As measured, Ce6Ni6P17 (I-43m) is found to have a unit cell of a = 10.114 Å.

Ni(UO2)2(AsO4)2(H2O)8 (metarauchite, triclinic) was studied experimentally, and its unit cell equals a = 7.194 Å, b = 9.713 Å, c = 13.202 Å.

RbI (Fm-3m, rock-salt) was studied experimentally, and its unit cell equals a = 7.329 Å.

LiFe6Ge4 (rhombohedral, hexagonal axes) was studied experimentally, and its unit cell equals a = 5.045 Å, c = 19.66 Å.